{"formula": "SO2", "source": "measured", "heat of fusion [kJ/mol]": 7.406}
{"formula": "COS", "source": "measured", "heat of fusion [kJ/mol]": 4.725}
{"formula": "CsNbCl6", "source": "measured", "heat of fusion [kJ/mol]": 21.5}
{"formula": "Sn", "source": "measured", "heat of fusion [kJ/mol]": 7.196}
{"formula": "CaSO4", "source": "measured", "heat of fusion [kJ/mol]": 28.03}
{"formula": "HBr (solid)", "source": "measured", "heat of fusion [kJ/mol]": 2.43}
{"formula": "Bi", "source": "measured", "heat of fusion [kJ/mol]": 10.5}
{"formula": "Ti (Im-3m, β (bcc, A2))", "source": "measured", "heat of fusion [kJ/mol]": 14.146}
{"formula": "Tm", "source": "measured", "heat of fusion [kJ/mol]": 18}
{"formula": "NiS", "source": "measured", "heat of fusion [kJ/mol]": 30.1}
{"formula": "CoO", "source": "measured", "heat of fusion [kJ/mol]": 40.2}
{"formula": "SbBr3", "source": "measured", "heat of fusion [kJ/mol]": 14.6}
{"formula": "Ni", "source": "measured", "heat of fusion [kJ/mol]": 18}
{"formula": "O2 (solid)", "source": "measured", "heat of fusion [kJ/mol]": 0.45}
{"formula": "ZnP2", "source": "measured", "heat of fusion [kJ/mol]": 92.9}
{"formula": "TaI5", "source": "measured", "heat of fusion [kJ/mol]": 6.7}